Measured properties

## In2Te3 (α, 300 K)
Experimental results
thermal conductivity: 1.1 W/(m K)

## SnSe (Pnma, polycrystal, total, 300 K)
Experimental results
thermal conductivity: 1 W/(m K)

## MgO (highest-purity specimen, 1200 K)
Experimental results
thermal conductivity: 8 W/(m K)

## TiC (ceramic, commercial material, 293 K)
Experimental results
thermal conductivity: 29 W/(m K)

## Ni (film, electrodeposited coating)
Experimental results
thermal conductivity: 94 W/(m K)

## MgO (1400 K)
Experimental results
thermal conductivity: 7 W/(m K)

## C (graphite, Acheson graphite, 973 K)
Experimental results
thermal conductivity: 74 W/(m K)

## C60 (fcc fullerite, 300 K)
Experimental results
thermal conductivity: 0.4 W/(m K)

## Te (along c, 273.2 K)
Experimental results
thermal conductivity: 3.6 W/(m K)

## Nd2S3 (α, approximate, 300 K)
Experimental results
thermal conductivity: 2.3 W/(m K)

## TiSi2 (ε, 293 K)
Experimental results
thermal conductivity: 46 W/(m K)

## C (Fd-3m, diamond, natural type IIa, mean value, 450 K)
Experimental results
thermal conductivity: 1250 W/(m K)

## Be (hcp, 300 K)
Experimental results
thermal conductivity: 200 W/(m K)

## Ge (p-type, resistivity 3.3e-6 ohm m, 300 K)
Experimental results
thermal conductivity: 64 W/(m K)

## W (298 K)
Experimental results
thermal conductivity: 171 W/(m K)

## Fe (573 K)
Experimental results
thermal conductivity: 55 W/(m K)

## Ge (cubic, 250 K)
Experimental results
thermal conductivity: 75 W/(m K)

## Ca0.911Yb0.089F2.089 (Fm-3m, fluorite, CaF2 doped with 8.9% Yb3+)
Experimental results
thermal conductivity: 4.1 W/(m K)

## BeO (ceramic, pressed, 298 K)
Experimental results
thermal conductivity: 216 W/(m K)

## ZnS (multispectral grade, 300 K)
Experimental results
thermal conductivity: 27 W/(m K)

## Al2O3 (ceramic, hcp, 99.9% pure, density 3.79 g/cm3, 293 K)
Experimental results
thermal conductivity: 30 W/(m K)

## Sn (along c, 80 K)
Experimental results
thermal conductivity: 71 W/(m K)

## KCl (rocksalt, 300 K)
Experimental results
thermal conductivity: 6.7 W/(m K)

## TiO2 (ceramic, 773 K)
Experimental results
thermal conductivity: 3.9 W/(m K)

## Pb0.89Sn0.11Te0.89Se0.11 (total, n-type, carrier density 4.0-4.8e19 per cm3, 298 K)
Experimental results
thermal conductivity: 2.4 W/(m K)

## H2O (ice, 265.11 K)
Experimental results
thermal conductivity: 2.3 W/(m K)

## U (sintered, 99.9, 773 K)
Experimental results
thermal conductivity: 30 W/(m K)

## Te (highest-purity specimen, 100 K)
Experimental results
thermal conductivity: 11 W/(m K)

## Pt (typical value, moderate temperatures)
Experimental results
thermal conductivity: 71 W/(m K)

## Pt (673 K)
Experimental results
thermal conductivity: 74 W/(m K)

## SiO2 (quartz, along c, 373 K)
Experimental results
thermal conductivity: 8 W/(m K)

## Bi4(SiO4)3 (ceramic, tape sintered at 900 C)
Experimental results
thermal conductivity: 2.8 W/(m K)